Measured properties

As2S3 (amorphous, at 3000 nm) by measurement -> refractive index 2.41
C (amorphous, film, a-C, dc magnetron sputtered at 50 W) by measurement -> refractive index 2.73
FePO4(H2O)2 (P21/c, at 589 nm, phosphosiderite, least principal value) by measurement -> refractive index 1.692
CdS (at 5300 nm, hexagonal, along c) by measurement -> refractive index 2.265